Values from experiment

AgBr (photogenerated holes) was studied experimentally, and its hole mobility equals 1 cm²/(V s). Si (ultrapure sample, Hall, 300 K) was studied experimentally, and its hole mobility equals 370 cm²/(V s).